Experimental results

As measured, Fe0.65Ni0.35 (fcc, Invar, 36% Ni taken as wt%) is found to have a Curie temperature of 232 °C.

As measured, Ni50.3Mn28.5Ga21.2 is found to have a Curie temperature of 101 °C.

As measured, Fe96.8Si3.2 (crystalline alloy) is found to have a Curie temperature of 730 °C.

Fe (purified iron, 0.05% impurity, hydrogen annealed) was studied experimentally, and its Curie temperature equals 770 °C.

As measured, Fe (Im-3m, bcc (α), approximate, ferrite in Fe-C) is found to have a Curie temperature of 768 °C.

Mn0.5Zn0.5Fe2O4 was studied experimentally, and its Curie temperature equals 96 °C.

Co3Pt (hexagonal) was studied experimentally, and its Curie temperature equals 727 °C.

Fe2O3 (inverse spinel) was studied experimentally, and its Curie temperature equals 590 °C.

Mn5Ge3 was studied experimentally, and its Curie temperature equals 37 °C.

MnFe2O4 was studied experimentally, and its Curie temperature equals 295 °C.

As measured, Fe0.65Ni0.35 (36 wt% Ni) is found to have a Curie temperature of 230 °C.

Ni80Fe16Mo4 (crystalline alloy) was studied experimentally, and its Curie temperature equals 460 °C.